[experimental] ZnO (P63mc, wurtzite, in the basal plane): refractive index = 2.008
[experimental] NaAlSiO4 (at 589 nm, uniaxial form, along c): refractive index = 1.522
[experimental] YVO4 (at 632.8 nm, along c): refractive index = 2.2163
[experimental] Na0.02Ca0.98Al1.98Si2.02O8 (at 589 nm, plagioclase, natural, unheated, greatest principal value): refractive index = 1.5885
[experimental] CdTe (at 400000 nm): refractive index = 3.23
[experimental] CaF2 (at 1064 nm): refractive index = 1.43
[experimental] K2Cr2O7 (at 589 nm, middle principal value): refractive index = 1.742
[experimental] ZnSe (prism, at CO2 laser wavelength): refractive index = 2.402
[experimental] Al2SiO4F2 (at 589 nm, topaz, blue topaz, greatest principal value): refractive index = 1.617
[experimental] ZnSO4(H2O)7 (at 589 nm, orthorhombic, mean index, natural mineral): refractive index = 1.47
[experimental] BN (F-43m, zincblende, infrared, high-frequency limit, 300 K): refractive index = 2.1
[experimental] AlSb (at 10000 nm, 300 K): refractive index = 3.1
[experimental] RbBr (at 248 nm): refractive index = 1.73
[experimental] SiO0.71N0.82 (amorphous, film): refractive index = 1.74
[experimental] Mg3Si2O5(OH)4 (at 589 nm, serpentine, aggregate mean): refractive index = 1.555
[experimental] CaAl2(Al2Si2O10)(OH)2 (at 589 nm, margarite, least principal value): refractive index = 1.632
[experimental] Na0.4Ca0.6Al1.6Si2.4O8 (at 589 nm, labradorite, greatest principal value): refractive index = 1.568
[experimental] LiF (at 589 nm, cubic, 298 K): refractive index = 1.3915
[experimental] CdSe (at 10600 nm, along c): refractive index = 2.462
[experimental] LiRbB4O7 (at 400.5 nm, middle principal value, 298 K): refractive index = 1.5528
[experimental] GaAs (at the band-gap energy): refractive index = 3.62
[experimental] Na2Ca2(CO3)3 (at 589 nm, shortite, least principal value): refractive index = 1.531
[experimental] Na3AlF6 (film, cryolite, visible): refractive index = 1.33
[experimental] (CaO)3(Al2O3)3.5(SiO2)3(P2O5)2(H2O)18 (P6/mmm, at 589 nm, perhamite, along c): refractive index = 1.577